Measured properties

Zr (hcp, 293 K) was studied experimentally, and its resistivity equals 40 μΩ cm.

As measured, Hf (film, lowest reported thin-film value, 295 K) is found to have a resistivity of 30 μΩ cm.

MgZn2 (polycrystal, electrical conductivity, deformed sample, 673 K) was studied experimentally, and its resistivity equals 31.153 μΩ cm.

Po (β (simple rhombohedral), 298 K) was studied experimentally, and its resistivity equals 44 μΩ cm.